Measured properties

Experiment gives KMgF3 (E2_1 (perovskite type)) a unit cell of a = 4.01 Å. Experiment gives Nd2CuO4 (film, c-axis oriented on SrTiO3, air-annealed) a unit cell of c = 12.15 Å. Experiments find that CuAlGeSe4 (tetragonal) has a unit cell of a = 5.575 Å, c = 10.682 Å. Experiments find that La0.6Sr0.4Fe0.15Mn0.85O3 (R-3c, powder, rhombohedral perovskite) has a unit cell of a = 5.494 Å, c = 13.365 Å.